Laboratory data

| formula | refractive index, experimental |
|---|---|
| TeO2 (P41212, at 510.6 nm, paratellurite, in the basal plane) | 2.3 |
| LiNbO3 (at 633 nm, trigonal 3m, in the basal plane) | 2.3 |
| Mn2(OH)(AsO4) (at 589 nm, eveite, least principal value) | 1.7 |
| Ca3V10O28(H2O)16 (at 589 nm, least principal value) | 1.8 |
| As2S3 (P21/c, at 671 nm, orpiment, middle principal value) | 2.8 |
| ZnS (at 1319 nm, CVD material) | 2.3 |
| ZrSiO4 (at 589 nm, zircon, approximate) | 1.9 |
| Li2SO4(H2O) (at 404.7 nm, least principal value, 298 K) | 1.5 |
| SrTiO3 (at 1000 nm, cubic) | 2.3 |
| C (at 488 nm, graphite, in the basal plane) | 2.6 |
| NaCaAlF6(H2O) (at 589 nm, thomsenolite, monoclinic) | 1.4 |
| CsCe(SO4)2(H2O)4 (P21/c, at 665 nm, middle principal value) | 1.5 |